By experiment, one obtains for Al2O3 (ceramic, mean coefficient, 293 to 1273 K) a linear thermal expansion coefficient of 9 10⁻⁶/K. By experiment, one obtains for ZrB2 (hexagonal, in the basal plane, 298 to 1273 K) a linear thermal expansion coefficient of 6.8 10⁻⁶/K. By experiment, one obtains for Ta4AlC3 a linear thermal expansion coefficient of 8.2 10⁻⁶/K. By experiment, one obtains for Hg (solid, solid mercury, along a) a linear thermal expansion coefficient of 38 10⁻⁶/K. Measurements on NbC (face-centred cubic, 293 to 1273 K) yield a linear thermal expansion coefficient of 6.5 10⁻⁶/K. Measurements on Na3.2Zr2Si2.2P0.8O12 (NaSICON, along c, 298 to 1273 K) yield a linear thermal expansion coefficient of 11 10⁻⁶/K. By experiment, one obtains for LiAlSi3O8 (ceramic, beta-spodumene solid solution, synthetic, Li2O:Al2O3:SiO2 1:1:6) a linear thermal expansion coefficient of 0.5 10⁻⁶/K. Measurements on BaTiO3 (orthorhombic, pseudocubic cell axis, along b, 174 to 277 K) yield a linear thermal expansion coefficient of 28 10⁻⁶/K. Measurements on SiC (ceramic, alpha, sintered, 298 to 473 K) yield a linear thermal expansion coefficient of 3 10⁻⁶/K. By experiment, one obtains for ZrN (ceramic, mean up to this temperature) a linear thermal expansion coefficient of 7 10⁻⁶/K. By experiment, one obtains for FeAl (873 K) a linear thermal expansion coefficient of 21 10⁻⁶/K. By experiment, one obtains for Y2(MoO4)3 (orthorhombic Sc2(WO4)3 type, along c, 298 to 1073 K) a linear thermal expansion coefficient of -10 10⁻⁶/K.